Values from experiment

According to lab measurements, CaHPO4 (monetite, room-temperature triclinic form, 298 K) has a unit cell of a = 6.91 Å, b = 6.627 Å, c = 6.998 Å.

In the laboratory, Ag2SeO4 (orthorhombic) shows a unit cell of a = 6.082 Å, b = 12.836 Å, c = 10.23 Å.

According to lab measurements, LiCrS2 (P-3m1, filled CdI2 type, 293 K) has a unit cell of a = 3.464 Å, c = 6.037 Å.

According to lab measurements, Cu4CoGe2S7 (monoclinic) has a unit cell of a = 11.728 Å, b = 5.34 Å, c = 8.331 Å.